I2 (eps11, at 50 kHz to 10 MHz, along a, 298 K) | measured | static permittivity 6
H2O (ice, 273 K) | measured | static permittivity 92
Ag3AsS3 (proustite, constant strain (clamped), along c) | measured | static permittivity 18
Ag3SbS3 (R3c, pyrargyrite, constant stress, along a) | measured | static permittivity 21.7
Ba2Ti9O20 (ceramic, microwave frequency, chemically treated powder, sintered 1410 C/6 h in O2) | measured | static permittivity 40
NH4H2PO4 (low frequency, in the basal plane) | measured | static permittivity 58
WO3 (amorphous, film, 298 K) | measured | static permittivity 90
PbZr0.53Ti0.47O3 (film, at 1 kHz, oriented film, along [111]) | measured | static permittivity 1300
BaTiO3 (polycrystal, at 1 MHz, 298 K) | measured | static permittivity 1600
KH2PO4 (in the basal plane, 298 K) | measured | static permittivity 42
ZnSe (zincblende, clamped) | measured | static permittivity 9.1
LiGaO2 (unclamped, eps22, along b) | measured | static permittivity 6.18
Li2SO4(H2O) (eps11, constant stress) | measured | static permittivity 5.6
BaTiO3 (tetragonal, stress or strain condition not marked, along c) | measured | static permittivity 170
SbCl3 (at 3.6e8 Hz) | measured | static permittivity 5.4
InP (used at 300 GHz) | measured | static permittivity 12.3
Al2O3 (film, solution-processed, annealed at 300 C, approximate) | measured | static permittivity 6.3
Ge (diamond) | measured | static permittivity 16.2
NaNO2 (clamped, at 3.3 GHz, along c) | measured | static permittivity 4.18
BaTiO3 (tetragonal 4mm, unclamped, in the basal plane) | measured | static permittivity 3600
ZnS (cubic) | measured | static permittivity 8.67
SiO2 (quartz, in the basal plane) | measured | static permittivity 4.58
Ba2YSbO6 (cubic) | measured | static permittivity 25
CdSe (unclamped, low frequency, along c) | measured | static permittivity 10.65
Ca0.4Sm0.6Mg0.3Ti0.7O3 (ceramic, at 5.3 GHz) | measured | static permittivity 31
Al2O3 (ceramic, 99% Al2O3, at 1 MHz) | measured | static permittivity 10
Al2O3 (ceramic, typical microwave substrate ceramic) | measured | static permittivity 9.8
PbZr0.25Ti0.75O3 (film, sputtered film, at 1 kHz, 298 K) | measured | static permittivity 300
AlN (film, sputtered on Pt/Si3N4/SiO2/Si) | measured | static permittivity 10.4
Ba0.85Ca0.15Ti0.9Hf0.1O3 (ceramic, R-O-T phase boundary, 298 K) | measured | static permittivity 4200
Mg4Nb2O9 (ceramic, at microwave frequency) | measured | static permittivity 12.9
HfS2 (P-3m1, CdI2 type, in the basal plane, 298 K) | measured | static permittivity 23.1